composition, source, refractive index
"CdS (polycrystal, at 4000 nm, 298 K)", lab-measured, 2.3